compound, source, piezoelectric coefficient d31 [pC/N]
BaTiO3 (tetragonal (4mm)), measured, -34.5
"BaTiO3 (ceramic, commercial poled ceramic, 298 K)", measured, -56